Reported measurements

| composition | transverse speed of sound [m/s], measured |
|---|---|
| Ta4AlC3 (β, 413 MAX phase) | 3150 |
| Zn4Si2O7(OH)2(H2O) (hemimorphite, single observed shear mode, near a-b plane; along = direction cosines, along [-0.674,-0.738,0.035], 298 K) | 2401 |